Task: give the experimental result for Fe (Fm-3m, γ (fcc), for C).
Answer: diffusion prefactor D0 0.67 cm²/s